Na2ZnGe2Se6 possesses a band gap of approximately 2.36 eV.

NaAl(MoO4)2's band gap is 4.5 eV.